Measured properties

Task: give the experimental result for Cu3YS3 (P-3, trigonal, conductivity).
Answer: band gap 1.78 eV

Task: give the experimental result for GaAs (n-type).
Answer: band gap 1.35 eV

Task: give the experimental result for InN (P63mc, film, wurtzite, average of samples, corrected to zero carrier density and zero strain, spectroscopic ellipsometry).
Answer: band gap 0.68 eV

Task: give the experimental result for TiO2 (I41/amd, anatase, slightly oxygen-deficient, 300 K).
Answer: band gap 3.2 eV

Task: give the experimental result for SnO2 (tetragonal, 300 K).
Answer: band gap 3.54 eV

Q: What band gap has been measured for TiO2 (I41/amd, anatase)?
A: 3.18 eV.

Task: give the experimental result for Sc2O3 (bixbyite).
Answer: band gap 6.3 eV

Q: What band gap has been measured for InAs0.04Sb0.96 (film, melt-epitaxy epilayer on GaAs, carrier density versus temperature, 298 K)?
A: 0.11 eV.

Q: What band gap has been measured for ZnSnP2 (I-42d, chalcopyrite, at Γ)?
A: 1.66 eV.

Q: What band gap has been measured for CuInS2 (film, quantum efficiency cutoff)?
A: 1.45 eV.

Q: What band gap has been measured for WO3 (bulk)?
A: 2.68 eV.

Q: What band gap has been measured for SnS (Pnma)?
A: 1.09 eV.

Q: What band gap has been measured for AlSb (F-43m, zincblende, 300 K)?
A: 1.5 eV.

Q: What band gap has been measured for Mn2O3 (P-1, ζ, perovskite, direct)?
A: 0.45 eV.

Q: What band gap has been measured for ZnO (P63mc, film, wurtzite, direct, critical-point energy, film on Ag, spectroscopic ellipsometry, 298 K)?
A: 3.36 eV.

Task: give the experimental result for BaTiO3.
Answer: band gap 3.18 eV

Q: What band gap has been measured for GaN (approximate, 298 K)?
A: 3.45 eV.

Q: What band gap has been measured for PbS (depends on assumed effective masses, p-n junction measurements, 298 K)?
A: 0.4 eV.

Task: give the experimental result for InSb (300 K).
Answer: band gap 0.16 eV

Q: What band gap has been measured for SiC (21R, 4 K)?
A: 2.85 eV.

Q: What band gap has been measured for GaAs (cubic, direct, 4.2 K)?
A: 1.52 eV.

Q: What band gap has been measured for TiO2 (approximate value)?
A: 3.0 eV.

Task: give the experimental result for Cu2BaSnS4 (trigonal).
Answer: band gap 1.95 eV

Task: give the experimental result for Se (gray, helical chains).
Answer: band gap 1.84 eV

Q: What band gap has been measured for HgI2 (red crystal)?
A: 2.13 eV.

Task: give the experimental result for ZnSe (298 K).
Answer: band gap 2.58 eV

Task: give the experimental result for Ga2O3 (C2/m, β).
Answer: band gap 4.7 eV

Q: What band gap has been measured for LuN (Fm-3m, rock-salt)?
A: 1.55 eV.

Task: give the experimental result for InF3.
Answer: band gap 8.2 eV

Q: What band gap has been measured for CuCl (F-43m, zincblende, direct, Gamma6-Gamma7)?
A: 3.43 eV.

Task: give the experimental result for In0.78Ga0.22As (grown on InP).
Answer: band gap 0.5 eV

Task: give the experimental result for P (amorphous, red phosphorus, hydrothermally treated microparticles).
Answer: band gap 1.42 eV